Cs3Sb (film, p-type, approximate value, Hall) | measured | hole mobility 10 cm²/(V s)
ZnTe (F-43m, zinc blende, approximate) | measured | hole mobility 100 cm²/(V s)
Ge (Fd-3m, diamond, near-intrinsic, drift, 77 K) | measured | hole mobility 42000 cm²/(V s)
SiC (4H, acceptor density 1e16 cm-3, 300 K) | measured | hole mobility 115 cm²/(V s)